La0.025U0.975Be13 by measurement -> unit cell a = 10.259 Å
Li2NbOF5 (P-31m, powder, Li2ZrF6 type) by measurement -> unit cell a = 4.966 Å, c = 4.572 Å
Hg3(CO3)(OH)(H2O)2 (peterbaylissite) by measurement -> unit cell a = 11.13 Å, b = 11.139 Å, c = 10.725 Å
V2Fe2Si (R phase, hexagonal axes) by measurement -> unit cell a = 10.799 Å, c = 19.243 Å
DyNi2.8Ga2.2 (HoNi2.6Ga2.4 type) by measurement -> unit cell a = 8.79 Å, c = 4.09 Å
Co (Fm-3m, powder, β, face-centered cubic, annealed at 793-823 K and quenched, 291 K) by measurement -> unit cell a = 3.544 Å
LaSc3(BO3)4 (triclinic, Cr-doped, triclinic cell) by measurement -> unit cell a = 7.736 Å, b = 9.853 Å, c = 12.061 Å
Na2Mo6Se6 (P63/m) by measurement -> unit cell c = 4.479 Å
CaC2 (tI6) by measurement -> unit cell a = 3.89 Å
MnFe2O4 (Fd-3m, spinel, synthetic) by measurement -> unit cell a = 8.474 Å
Pb4(S2O3)O2(OH)2 (sidpietersite, triclinic) by measurement -> unit cell a = 7.455 Å
Mn2SiS4 (orthorhombic) by measurement -> unit cell a = 12.65 Å
Na4Zn2Si7O18(H2O)5 (gaultite) by measurement -> unit cell a = 10.211 Å, b = 39.88 Å, c = 10.304 Å
KB5O8(H2O)4 (orthorhombic) by measurement -> unit cell a = 11.065 Å, b = 11.171 Å, c = 9.054 Å
YSI (hexagonal) by measurement -> unit cell a = 10.64 Å, c = 4.16 Å
Ag2Se1.01 (polycrystal, β, orthorhombic, nominal composition, after spark plasma sintering) by measurement -> unit cell a = 4.336 Å, b = 7.068 Å, c = 7.77 Å